Measured properties

compound & method & defect level below the conduction band [meV] \\
\hline
SiC (P63mc, 6H, donor, N concentration 6e16 cm-3, for N, 298 K) & experiment & 95 \\
GaAs (donor on As site, ground state, for S) & experiment & 6.1 \\
GaP (isoelectronic trap, electron binding energy, ground state, for N-N pair, NN6 (222)) & experiment & 8 \\
Si (for P) & experiment & 45.5 \\
GaN (shallow donor, tentative Si assignment, for Si) & experiment & 28.8 \\
SiC (F-43m, 3C, donor, shallowest reported, for N, 300 K) & experiment & 50 \\
GaAs (donor, Ga site, for Si) & experiment & 5.801 \\
CdTe (donor, Cd site, for In) & experiment & 14.5 \\
Ge (substitutional donor, +/0, for Bi) & experiment & 12.8 \\
GaN (shallow donor, Ga site, strain-free bulk, for Si) & experiment & 30.2 \\
CdS (donor, for I) & experiment & 32.1 \\
ZnSe (donor, Se site, for F) & experiment & 29.3 \\
ZnS (donor, anion site, for Cl) & experiment & 100 \\
Si (donor, ionisation energy, for P) & experiment & 45 \\
SiC (β, donor, electrical ionization energy, approximate, N concentration up to 1e17 cm-3, for N) & experiment & 45 \\
Si (donor, substitutional, at liquid-helium temperature, for As) & experiment & 53.5 \\
ZnO (donor, H on O site, for H) & experiment & 47 \\
TiO2 (I41/amd, polycrystal, anatase, Ti3+, for Ti interstitial) & experiment & 500 \\
Si (double donor, +/2+, isolated, ground state 1s(A1), for Se) & experiment & 593.3 \\
InP (double donor, +/++ transition, for P antisite (P on In site)) & experiment & 300 \\
SiC (4H, donor, cubic site, for N) & experiment & 126 \\
SiC (6H, h site, thermal activation energy, tentative assignment, for carbon vacancy, 150 to 320 K) & experiment & 490 \\
Ge (donor, substitutional, for Sb) & experiment & 10.19 \\
SiC (β, donor, electrical ionization energy, N concentration up to 1e17 cm-3, for N) & experiment & 45 \\
GaP (isoelectronic trap, electron binding energy, ground state, for N-N pair, NN7 (321)) & experiment & 5 \\
CuInSe2 (donor, approximate, n-type crystals and films, defect assigned from stoichiometry, for In on Cu site) & experiment & 21 \\
CdTe (donor, Cd site, for Al) & experiment & 14 \\
Si (donor, excited state 3p0, for As) & experiment & 5.5 \\
Si (double donor, neutral state D0 (0/+), substitutional, for Te) & experiment & 199 \\
GaN (shallow donor, low temperature, for Si) & experiment & 30.2 \\
Si (donor, ground state 1s(A1), for As, 10 K) & experiment & 53.77 \\
GaP (donor, Li_Ga, for Li) & experiment & 61 \\